Values from experiment

Experiment gives KVF4 a unit cell of a = 7.738 Å, b = 7.596 Å, c = 12.28 Å. Experiments find that CuI (F-43m, zinc blende) has a unit cell of a = 6.055 Å. Experiment gives CrUO4 a unit cell of a = 4.871 Å, b = 11.787 Å, c = 5.053 Å. Experiment gives CrIn4S7 (spinel, CrS-In2S3 solid solution) a unit cell of a = 10.65 Å. Experiments find that ScH2 (Fm-3m, fluorite type) has a unit cell of a = 4.783 Å. Experiment gives Dy6MnGe2S14 (hexagonal) a unit cell of c = 5.741 Å. Experiment gives LiTl (Pm-3m, CsCl type) a unit cell of a = 3.435 Å. Experiments find that PtO2 (β, primitive orthorhombic) has a unit cell of a = 4.486 Å, b = 4.537 Å, c = 3.138 Å. Experiments find that MnO2 (P63/mmc, ε) has a unit cell of a = 2.8 Å, c = 4.45 Å. Experiments find that CuAl2Pb(SO4)2(OH)6 (osarizawaite, hexagonal setting) has a unit cell of c = 17.25 Å. Experiment gives Mg2Sm8(SiO4)6O2 (P63/m, apatite) a unit cell of a = 9.38 Å, c = 6.8 Å. Experiment gives Ni63.7P0.4Sn35.9 (P63/mmc, Ni3Sn2 HT, InNi2 type, composition from microprobe) a unit cell of a = 4.128 Å, c = 5.203 Å.